Experiments find that CsCl (Pm-3m, CsCl structure, 78 K) has a zone-centre TO phonon of 106 cm⁻¹.
Experiments find that Ge (Fd-3m, diamond, 770 K) has a zone-centre TO phonon of 290 cm⁻¹.
Experiment gives CdS (hexagonal, A1, along c) a zone-centre TO phonon of 233 cm⁻¹.
Experiment gives Al0.15Ga0.85N (film, E1, lower-frequency mode, strained on GaN, in the basal plane) a zone-centre TO phonon of 565.2 cm⁻¹.